The band gap in TaS3 amounts to around 0.14 eV.

The band gap of RbBiGeS4 is about 2.23 eV.